Q: What heat of fusion has been measured for NH3 (solid)?
A: 5.7 kJ/mol.